composition	Young's modulus (experimental) [GPa]
Ag (polycrystal, fcc)	78.4
Y3Al5O12 (ceramic, 298 K)	308
Mg (along c)	50.41
Ru0.47Zr0.53 (Pm-3m, film, B2 (CsCl type), as-deposited by cosputtering at 400 C, RuZr phase dominant, 1.8 nm composition modulation, nanoindentation, 298 K)	171
Cu (fcc, along [111])	191.1
Ag (Fm-3m, fcc (A1), in tension)	75.8
Au5Sn (R3)	62
Gd (polycrystal, 300 K)	58.7
Be12Nb (polycrystal, tetragonal)	220
AlN (298 K)	308
Au	78.46
Si3N4 (P31c, α, along 64.2° from c)	378